Task: give the experimental result for Gd (polycrystal, 99.7% purity, 300 K).
Answer: thermal conductivity 8 W/(m K)

Q: What thermal conductivity has been measured for BeO (ceramic, density 2.85 g/cm3, 298 K)?
A: 285 W/(m K).

Q: What thermal conductivity has been measured for C (Fd-3m, polycrystal, diamond, 298 K)?
A: 540 W/(m K).

Task: give the experimental result for Re (500 K).
Answer: thermal conductivity 45 W/(m K)

Q: What thermal conductivity has been measured for Nb (873 K)?
A: 65.3 W/(m K).

Q: What thermal conductivity has been measured for SiO2 (amorphous, fused silica, 250 K)?
A: 1.28 W/(m K).

Q: What thermal conductivity has been measured for La (hexagonal, 293 K)?
A: 14 W/(m K).

Q: What thermal conductivity has been measured for Al (commercially pure, 293 K)?
A: 238 W/(m K).